According to lab measurements, Tb (polycrystal, approximate, evaluated value, 298 K) has a Vickers hardness of 60 kgf/mm².
In the laboratory, Cu4Al3 (monoclinic, microhardness) shows a Vickers hardness of 930 kgf/mm².
In the laboratory, TaC (microhardness) shows a Vickers hardness of 2150 kgf/mm².
According to lab measurements, Mo0.25V0.25Ti1.5Zr0.5Nb0.25 has a Vickers hardness of 387.2 kgf/mm².
According to lab measurements, Nb5Si3 (298 K) has a Vickers hardness of 1360 kgf/mm².
In the laboratory, Pt shows a Vickers hardness of 65 kgf/mm².
In the laboratory, Os (P63/mmc, hcp, annealed) shows a Vickers hardness of 500 kgf/mm².
According to lab measurements, Al2O3 (ceramic, 99.9% pure, fine-grained) has a Vickers hardness of 1900 kgf/mm².
According to lab measurements, AsS (realgar, natural mineral, 100 g load) has a Vickers hardness of 56 kgf/mm².
According to lab measurements, Pt0.923Ti0.077 (solution treated at 1000 C) has a Vickers hardness of 180 kgf/mm².
According to lab measurements, AlN (ceramic, approximate) has a Vickers hardness of 1200 kgf/mm².
According to lab measurements, Ag (polycrystal, 99.97% purity, 473 K) has a Vickers hardness of 22 kgf/mm².
According to lab measurements, Nb2N (hexagonal) has a Vickers hardness of 1720 kgf/mm².
In the laboratory, WC shows a Vickers hardness of 2303 kgf/mm².
In the laboratory, SiC (HV1, 298 K) shows a Vickers hardness of 2450 kgf/mm².
According to lab measurements, PbS (galena) has a Vickers hardness of 76 kgf/mm².
In the laboratory, TaC (Fm-3m, NaCl type) shows a Vickers hardness of 1600 kgf/mm².
In the laboratory, Cr (film, electrodeposited coating, typical value) shows a Vickers hardness of 900 kgf/mm².
In the laboratory, FeSi2 shows a Vickers hardness of 572.4 kgf/mm².
According to lab measurements, Ir (fcc, 298 K) has a Vickers hardness of 190 kgf/mm².
According to lab measurements, ZnGeP2 (chalcopyrite, microhardness, load 0.2-0.5 N) has a Vickers hardness of 1020 kgf/mm².
In the laboratory, RuAsS (ruarsite, 50 g load, natural grains with low Os content) shows a Vickers hardness of 893 kgf/mm².
According to lab measurements, MnS (Fm-3m, NaCl type, 298 K) has a Vickers hardness of 145 kgf/mm².
According to lab measurements, Al11Co18Cr22Fe22Mn5Ni22 (nominal composition) has a Vickers hardness of 198 kgf/mm².
In the laboratory, Co (99.9% Co, as cast, 293 K) shows a Vickers hardness of 225 kgf/mm².
According to lab measurements, Cr23C6 has a Vickers hardness of 1650 kgf/mm².
In the laboratory, Mo0.5NbHf0.5ZrTi shows a Vickers hardness of 398 kgf/mm².
According to lab measurements, SiO2 (amorphous) has a Vickers hardness of 630 kgf/mm².
In the laboratory, Lu (hcp, 10 kg load) shows a Vickers hardness of 44 kgf/mm².
According to lab measurements, Mg12Ce (second-phase crystals in Mg alloy, 293 K) has a Vickers hardness of 168 kgf/mm².
According to lab measurements, Mo0.812W0.188 (186 K) has a Vickers hardness of 325 kgf/mm².
In the laboratory, Fe3O4 (magnetite) shows a Vickers hardness of 560 kgf/mm².